## BiOCl (298 K)
Experimental results
standard entropy: 103.05 J/(mol K)

## AgGaSe2 (298 K)
Experimental results
standard entropy: 159.6 J/(mol K)

## HgO (red, 298 K)
Experimental results
standard entropy: 72 J/(mol K)

## Ca2SiO4 (β (larnite), 298.15 K)
Experimental results
standard entropy: 127.6 J/(mol K)

## S (298.15 K)
Experimental results
standard entropy: 32.056 J/(mol K)

## Dy2O3 (C-type, 298.15 K)
Experimental results
standard entropy: 149.8 J/(mol K)

## BaO (298 K)
Experimental results
standard entropy: 70.29 J/(mol K)

## FeCO3 (R-3c, siderite, 298 K)
Experimental results
standard entropy: 95.47 J/(mol K)

## CaSO4(H2O)2 (selenite (gypsum), 298 K)
Experimental results
standard entropy: 194.1 J/(mol K)

## Si (diamond, 298 K)
Experimental results
standard entropy: 19 J/(mol K)

## Te2Br (298.15 K)
Experimental results
standard entropy: 147.53 J/(mol K)

## Na2WO4 (cubic, 298 K)
Experimental results
standard entropy: 160.7 J/(mol K)

## SnBr4 (298 K)
Experimental results
standard entropy: 264 J/(mol K)

## CuSO4(H2O) (298 K)
Experimental results
standard entropy: 149.8 J/(mol K)

## SrCl2 (298 K)
Experimental results
standard entropy: 120 J/(mol K)

## NH4Br (solid)
Experimental results
standard entropy: 112.84 J/(mol K)

## NaClO3 (298 K)
Experimental results
standard entropy: 123 J/(mol K)

## InSb (298 K)
Experimental results
standard entropy: 87.2 J/(mol K)

## CaC2 (298 K)
Experimental results
standard entropy: 70.29 J/(mol K)

## Ag2FeSnS4 (298 K)
Experimental results
standard entropy: 272.8 J/(mol K)

## B (β-rhombohedral, 298 K)
Experimental results
standard entropy: 6 J/(mol K)

## Fe2O3 (R-3c, hematite, 298 K)
Experimental results
standard entropy: 87 J/(mol K)

## RbF (298 K)
Experimental results
standard entropy: 75.3 J/(mol K)

## ZnCO3 (smithsonite, 298 K)
Experimental results
standard entropy: 82.4 J/(mol K)